Experiment gives KH2PO4 (unclamped, along c) a static permittivity of 21.
Experiment gives CaSO4(H2O)2 (tensor component 11, 298 K) a static permittivity of 5.1.